Measured properties

compound & method & superconducting temperature [K] \\
\hline
Hg (solid) & experiment & 4.2 \\
LuNi2B2C (I4/mmm, LuNi2B2C type) & experiment & 16 \\
Mo0.913Ti0.087 & experiment & 3 \\
La1.85Sr0.15CuO4 (polycrystal, approximate, 95% dense sintered) & experiment & 35 \\
Sr2CuO2F2 (excess fluorine, F2+delta) & experiment & 46 \\
Al0.8Si0.2 (approximate value and composition, metastable, high-pressure synthesized) & experiment & 11 \\
Nb3Ge (Pm-3n, Cr3Si type, onset, splat-cooled, nearly stoichiometric, partly disordered, broad transition) & experiment & 17 \\
CeCu2Si2 (polycrystal, ThCr2Si2 type) & experiment & 0.6 \\